Reported measurements

Al0.25Ga0.75N (strained layer on GaN with 2DEG, with Re) by measurement -> Schottky barrier for electrons 1.68 eV
GaP (n-type, with Cu) by measurement -> Schottky barrier for electrons 1.34 eV
Al0.25Ga0.75As (film, thermionic-field emission analysis, temperature dependence of barrier neglected, epitaxial Al, with Al) by measurement -> Schottky barrier for electrons 1.1 eV
SiC (4H, approximate, effective barrier height, with Ni) by measurement -> Schottky barrier for electrons 1.5 eV
GaAs (MESFET gate, highest value reached, with CoAl) by measurement -> Schottky barrier for electrons 0.9 eV
SiC (P63mc, film, 4H, Si face, n-type epilayer, with Au) by measurement -> Schottky barrier for electrons 1.81 eV
Ge (n-type, with Au, 298 K) by measurement -> Schottky barrier for electrons 0.63 eV
Si ((100) face, n-type Si, polycrystalline silicide, with CoSi2) by measurement -> Schottky barrier for electrons 0.65 eV
Si (n-type, with Pt2Si) by measurement -> Schottky barrier for electrons 0.78 eV
CdTe (n-type, chemically etched (Br in methanol) surface, approximate, with Ni) by measurement -> Schottky barrier for electrons 0.7 eV
GaN (film, 3.3e+17 carriers per cm³, n-type, HVPE-grown epilayer, with Au) by measurement -> Schottky barrier for electrons 1.09 eV
Si (typical value, lightly doped n-type, with PtSi) by measurement -> Schottky barrier for electrons 0.85 eV
GaAs (film, (100) face, 1.4e+17 carriers per cm³, n-type, S-doped, Au evaporated at 150 C, unannealed, not image-force corrected as far as stated, with Au) by measurement -> Schottky barrier for electrons 0.72 eV
ZnO (bulk ZnO, with Pt) by measurement -> Schottky barrier for electrons 0.61 eV
GaAs (n-type; average where reported values spread, with Hf, 300 K) by measurement -> Schottky barrier for electrons 0.82 eV
GaAs ((110) face, n-type, atomically clean surface, with Be, 300 K) by measurement -> Schottky barrier for electrons 0.81 eV
InP ((110) face, in situ cleaved, n-type, with Pd) by measurement -> Schottky barrier for electrons 0.6 eV
Si ((100) face, with CoSi2) by measurement -> Schottky barrier for electrons 0.7 eV
Si (n-type, same on (111) and (100) faces, with Au) by measurement -> Schottky barrier for electrons 0.8 eV
SiC (P63mc, 6H, n-type, with Pt, 300 K) by measurement -> Schottky barrier for electrons 1.04 eV
ZnO ((0001) face, chemically cleaned, air-exposed, highest value, ideality factor 1.08, with Ag) by measurement -> Schottky barrier for electrons 1.11 eV
Si (n-type, epitaxial metal layer, with Pd) by measurement -> Schottky barrier for electrons 0.81 eV
Si ((111) face, (1x1)i interface, extrapolated to image-force ideality factor 1.01, with Pb, 298 K) by measurement -> Schottky barrier for electrons 0.718 eV
GaAs (n-type, with Ag) by measurement -> Schottky barrier for electrons 0.88 eV